Values from experiment

Co2SiO4 (olivine, 298 K) by measurement -> elastic constant C22 194.7 GPa